Laboratory data

Experiments find that Si (approximate, with SiO2, SiO2's edge is higher) has a size of the conduction band offset of 3.1 eV.
Experiments find that Si (thermally oxidised Si; varies about 0.2 eV with oxidation and orientation, with SiO2, SiO2's edge is higher) has a size of the conduction band offset of 3.3 eV.
Experiments find that SiO2 (amorphous, film, thermal oxide, electron tunnelling barrier, with Si, SiO2's edge is higher) has a size of the conduction band offset of 3.1 eV.
Experiments find that Al0.48In0.52As (approximate, lattice-matched to InP, with Ga0.47In0.53As, Al0.48In0.52As's edge is higher) has a size of the conduction band offset of 0.51 eV.
Experiment gives GaAs (with Gd2O3) a size of the conduction band offset of 2.1 eV.
Experiment gives SiO2 (amorphous, film, with Si, SiO2's edge is higher) a size of the conduction band offset of 3.15 eV.
Experiment gives Ga0.51In0.49P (disordered GaInP, with GaAs, 298 K) a size of the conduction band offset of 0.22 eV.
Experiment gives CuInSe2 (amorphous Si on fractured CuInSe2, with Si) a size of the conduction band offset of 0.21 eV.
Experiment gives HfO2 (film, with Si) a size of the conduction band offset of 1.5 eV.
Experiments find that Si (electron barrier from Si conduction band to thin oxide, with SiO2, SiO2's edge is higher) has a size of the conduction band offset of 3.2 eV.
Experiment gives ZrO2 (film, with InGaZnO4, ZrO2's edge is higher) a size of the conduction band offset of 2.7 eV.
Experiment gives AlSb (with InAs, AlSb's edge is higher) a size of the conduction band offset of 1.35 eV.
Experiment gives In0.52Al0.48As (with InP, In0.52Al0.48As's edge is higher) a size of the conduction band offset of 0.35 eV.
Experiments find that HfO2 (ALD HfO2, with GaN, HfO2's edge is higher) has a size of the conduction band offset of 1.7 eV.
Experiments find that CdTe ((111) face, alpha-Sn on CdTe(111), with Sn, CdTe's edge is higher) has a size of the conduction band offset of 0.26 eV.
Experiments find that (HfO2)0.215(Al2O3)0.785 (film on (-201) Ga2O3, with Ga2O3, (HfO2)0.215(Al2O3)0.785's edge is higher) has a size of the conduction band offset of 1.53 eV.